Measured properties

When Mn0.05Ti0.95O (Fm-3m, NaCl type, pycnometric, includes lattice vacancies) is measured, the density is 4.74 g/cm³. Researchers measured Cu (hard-drawn conductor wire) and found that its density is 8.89 g/cm³. Researchers measured Th3B2C3 (P2/m, from unit cell) and found that its density is 9.94 g/cm³. When SmF2 (293 K) is measured, the density is 6.16 g/cm³. Researchers measured Po (Pm-3m, α, simple cubic) and found that its density is 9.3 g/cm³. Researchers measured Ca3Al2(SiO4)3 (Ia-3d, garnet, given as specific gravity) and found that its density is 3.6 g/cm³. Researchers measured SiO2 (quartz, specific gravity, milky quartz gemstone) and found that its density is 2.65 g/cm³. When CaAl2Si2O8 (anorthite) is measured, the density is 2.758 g/cm³. When CuNd3SiS7 (hexagonal, calculated from X-ray cell) is measured, the density is 4.901 g/cm³. Researchers measured Ag5Te3 (P6/mmm, stuetzite) and found that its density is 8 g/cm³. Researchers measured Be2SiO4 (phenakite, from specific gravity) and found that its density is 2.95 g/cm³. Researchers measured Ti2AlC0.5N0.5 and found that its density is 4.2 g/cm³. Researchers measured PuH3 (P-3c1, trigonal) and found that its density is 9.61 g/cm³. Researchers measured K2C2 (I41/acd) and found that its density is 1.62 g/cm³. Researchers measured MoO3 (molybdite) and found that its density is 4.692 g/cm³. Researchers measured CdAl2Te4 (defect chalcopyrite structure uncertain) and found that its density is 5.1 g/cm³.